Experimental results

According to lab measurements, Sm4Si3O12 has a melting point of 2195 K.
In the laboratory, Sb2S3 shows a melting point of 823 K.